Laboratory data

[measured] NaLaTiO4 (P4/nmm): unit cell = a = 3.8 Å
[measured] YMnO3 (orthorhombic perovskite (high-pressure phase), quenched from high pressure): unit cell = c = 7.36 Å
[measured] Mo2C (L'3): unit cell = a = 3.01 Å, c = 4.74 Å
[measured] Fe2YH4 (Fd-3m, Cu2Mg type): unit cell = a = 7.84 Å
[measured] In2Ga2MnO7 (P63/mmc, (2,1)-type): unit cell = a = 3.333 Å, c = 29.69 Å
[measured] UOs2 (Fd-3m, MgCu2 type): unit cell = a = 7.512 Å
[measured] LiTiS2 (P-3m1, filled CdI2 type): unit cell = a = 3.435 Å, c = 6.18 Å
[measured] NH4Ga(SO4)2(H2O)12 (alum): unit cell = a = 12.293 Å
[measured] Hg (α (rhombohedral), hexagonal axes, 78 K): unit cell = a = 3.464 Å
[measured] Ca2SiO4 (olivine): unit cell = a = 11.224 Å, b = 6.778 Å, c = 5.081 Å
[measured] Be3N2 (Mn2O3 type): unit cell = a = 8.13 Å
[measured] MgZn2 (η', distorted Ni2In (B8_2) type, precipitate in Al-Zn-Mg alloy): unit cell = a = 4.97 Å, b = 5.54 Å, c = 4.97 Å
[measured] CdFe2O4 (Fd-3m, ceramic, cubic spinel, 298 K): unit cell = a = 8.657 Å
[measured] CrO3 (orthorhombic): unit cell = a = 5.73 Å, b = 8.52 Å, c = 4.74 Å
[measured] PbO2 (P42/mnm, β, rutile type): unit cell = a = 4.956 Å, c = 3.387 Å
[measured] Cu5TbTe4 (P6/mmm, hexagonal): unit cell = a = 12.62 Å, c = 6.84 Å